Experiments find that DyCo3FeB (6i site, for Fe, 85 K) has a quadrupole splitting of 1.21 mm/s.
Experiments find that FeWO4 (Fe2+ doublet, for Fe, 77 K) has a quadrupole splitting of 1.85 mm/s.